Laboratory data

formula	linear thermal expansion coefficient (measured) [10⁻⁶/K]
CaF2 (Fm-3m, fluorite, 300 K)	18.9
BN (ceramic, hot-pressed, perpendicular to pressing direction, 1273 K)	13.3
WC (along c)	4.2
Mo0.682Re0.318 (bcc, composition converted from weight percent, 773 K)	5.72
Pd (fcc, 293 K)	12.4
Cu (oxygen-free grade, 298 K)	17.5
CdS (P63mc, wurtzite, along c, 300 K)	2.1
Mo (mean, mostly over 0-100 C)	5.1
Tl (P63/mmc, alpha, hcp, in the basal plane, 298 K)	26.1
TiAl (296 to 1273 K)	11
Ta (300 K)	6.61
Al2O3 (ceramic, substrate ceramic)	6.8
SiC (ceramic, pressureless sintered, <1% foreign phase, 295 to 1275 K)	4.5
ZnS (Raytheon standard grade, 273 K)	6.6
Ni0.943V0.057 (provisional value, well-annealed, 293 K)	11.5
La1.5Pr0.5Ni0.2Cu0.75Al0.05O4 (ceramic, oxygen content 4+delta, 303 to 1273 K)	13.7
KY(WO4)2 (C2/c, along m)	10.3
Mg (averaged over directions, 300 K)	25.8
MnAl2O4 (spinel, mean value)	7.9
BN (ceramic, hot-pressed, perpendicular to pressing direction, 293 to 1273 K)	1.1
Al (99.99% purity, 293 to 373 K)	23.86
Tl (polycrystal, 100 K)	25.2
TiN	10
UO2 (293 to 873 K)	9.72